Measured properties

Q: What Schottky barrier for electrons has been measured for SiO2 (amorphous, film, PECVD oxide on 3C-SiC, average of MOS structures, with Al)?
A: 3.4 eV.

Q: What Schottky barrier for electrons has been measured for ZnO (nonpolar face, vacuum cleaved, with Ag)?
A: 0.68 eV.

Q: What Schottky barrier for electrons has been measured for Ge (with Al, 300 K)?
A: 0.48 eV.

Q: What Schottky barrier for electrons has been measured for GaAs ((100) face, n-type, AC surface, with Au, 300 K)?
A: 0.94 eV.